[experimental] MgSiO3 (orthorhombic, 298 K): volume thermal expansion coefficient = 22 10⁻⁶/K
[experimental] Fe2O3: volume thermal expansion coefficient = 33 10⁻⁶/K
[experimental] Ce (Fm-3m, γ, fcc, 297 K): volume thermal expansion coefficient = 19 10⁻⁶/K
[experimental] SrCO3 (strontianite, 300 K): volume thermal expansion coefficient = 59 10⁻⁶/K
[experimental] Na0.56Ca0.44Al1.44Si2.56O8 (plagioclase, 1073 K): volume thermal expansion coefficient = 20 10⁻⁶/K
[experimental] CaGeO3 (garnet): volume thermal expansion coefficient = 23 10⁻⁶/K
[experimental] Ca3Al2(SiO4)3 (grossular, 293 to 673 K): volume thermal expansion coefficient = 21 10⁻⁶/K
[experimental] Y2SiO5: volume thermal expansion coefficient = 18 10⁻⁶/K